SiC (at 532.1 nm, hexagonal, in the basal plane, 298 K) was studied experimentally, and its refractive index equals 2.6689.